| formula | linear thermal expansion coefficient [10⁻⁶/K], experimental |
|---|---|
| Be (100 K) | 1.3 |